## ZnSe (amorphous and crystalline Ge on cleaved ZnSe, with Ge, Ge's edge is higher)
Experimental results
size of the valence band offset: 1.4 eV